Measured properties

## Fe (α (bcc), for Fe, 1067 to 1168 K)
Measured results
activation energy of diffusion: 281.6 kJ/mol

## Al0.9995Si0.0005 (chemical interdiffusion, for Si, 723 to 873 K)
Measured results
activation energy of diffusion: 125 kJ/mol

## Al (for Mg, 598 to 923 K)
Measured results
activation energy of diffusion: 115 kJ/mol

## Si (for O)
Measured results
activation energy of diffusion: 240.74 kJ/mol

## Fe (Fm-3m, austenite (fcc), for C)
Measured results
activation energy of diffusion: 142.3 kJ/mol

## V (Im-3m, bcc, for O)
Measured results
activation energy of diffusion: 121.3 kJ/mol

## Th (polycrystal, α, for Ni)
Measured results
activation energy of diffusion: 77.9 kJ/mol

## BeO (for He, 1353 to 1673 K)
Measured results
activation energy of diffusion: 333 kJ/mol

## Fe (Im-3m, α, approximate value, for Fe)
Measured results
activation energy of diffusion: 239 kJ/mol

## Ti (β, dilute, below 1940 K, for O)
Measured results
activation energy of diffusion: 202 kJ/mol

## Al (for Zr, 804 to 913 K)
Measured results
activation energy of diffusion: 241.6 kJ/mol

## Fe (for Cr)
Measured results
activation energy of diffusion: 250.8 kJ/mol